Al (fcc) was studied experimentally, and its melting point equals 933.3 K.

As measured, RbOH is found to have a melting point of 655.15 K.

CdBr2 (hexagonal) was studied experimentally, and its melting point equals 838 K.

MoBe12 (melting or decomposition, not distinguished) was studied experimentally, and its melting point equals 1950 K.

As measured, Mg24Ho5 is found to have a melting point of 883 K.

UO2 was studied experimentally, and its melting point equals 3150 K.

N2 (solid, triple point) was studied experimentally, and its melting point equals 63.14 K.

Dy (cI) was studied experimentally, and its melting point equals 1682 K.

As measured, Y3Al5O12 (YAG) is found to have a melting point of 2200 K.

As measured, Mg2Ge (fcc) is found to have a melting point of 1389 K.

As measured, Cs2Te is found to have a melting point of 1083 K.

CoSb2 (incongruent, peritectic) was studied experimentally, and its melting point equals 1204 K.